Measured properties

compound, source, standard entropy [J/(mol K)]
CrI2 (298 K), experimental, 154.4
"WO2 (monoclinic, 298 K)", experimental, 50.5
SnS2 (298 K), experimental, 87.4
Ti5Si3 (298.15 K), experimental, 217
Fe2SiO4 (298.15 K), experimental, 151.54
Ga (298.15 K), experimental, 40.838
"S (rhombic, 298.15 K)", experimental, 32.1
"MgCr2O4 (picrochromite, 298 K)", experimental, 118.3
"Na4P2O7 (rhombic, 298 K)", experimental, 270
"SnO2 (tetragonal, 298 K)", experimental, 49.04
"Hg2Cl2 (calomel, 298 K)", experimental, 191.6
"Na0.96Al0.96Si2.04O6(H2O) (analcime, 298 K)", experimental, 226.7
"Pb3O4 (P42/mbc, minium, 298.15 K)", experimental, 212
"NaCN (Fm-3m, B1, 298 K)", experimental, 118.5
Cu (298 K), experimental, 33.2
"Mo3Si (cubic, 298 K)", experimental, 106.3